Laboratory data

NH4Cl (cubic) | experimental | elastic constant C11 38 GPa
Mg0.85Fe0.15SiO3 (orthopyroxene, orthopyroxene, 85% enstatite) | experimental | elastic constant C11 230 GPa
SrTiO3 (cubic, adiabatic, 298 K) | experimental | elastic constant C11 316 GPa
BeO (bromellite, 298 K) | experimental | elastic constant C11 470 GPa
LiF (Fm-3m, NaCl type, 298 K) | experimental | elastic constant C11 114 GPa
Mg (298 K) | experimental | elastic constant C11 59 GPa
Au (Fm-3m, fcc, 800 K) | experimental | elastic constant C11 176 GPa
Si3N4 (amorphous, film, isotropic PECVD film, 102 nm thick, density 2.8 g/cm3) | experimental | elastic constant C11 192 GPa
MgAl2O4 | experimental | elastic constant C11 299 GPa
Al65Cu20Fe15 (icosahedral quasicrystal, 298 K) | experimental | elastic constant C11 195 GPa
SiO2 (α-quartz) | experimental | elastic constant C11 87 GPa
MgO (Fm-3m, periclase) | experimental | elastic constant C11 297 GPa
Mg0.44Fe0.56O (magnesiowüstite) | experimental | elastic constant C11 244 GPa
NH4LiSO4 (295.15 K) | experimental | elastic constant C11 42 GPa
Mg1.834Fe0.166SiO4 (olivine, 298 K) | experimental | elastic constant C11 324 GPa
CaB2Si2O8 (danburite, 298 K) | experimental | elastic constant C11 131 GPa
Be3Al2Si6O18 (beryl, 298 K) | experimental | elastic constant C11 304 GPa
NaCl (600 K) | experimental | elastic constant C11 39 GPa
MgO (Fm-3m, NaCl type, adiabatic, 298 K) | experimental | elastic constant C11 297 GPa
Sn (tetragonal, 298 K) | experimental | elastic constant C11 73 GPa
Cu (293 K) | experimental | elastic constant C11 170 GPa
NaMgF3 (perovskite, 298 K) | experimental | elastic constant C11 126 GPa
Al4SiO8 (mullite, 298 K) | experimental | elastic constant C11 280 GPa
(ZrO2)0.8792(Y2O3)0.1208 (cubic, 673 K) | experimental | elastic constant C11 385 GPa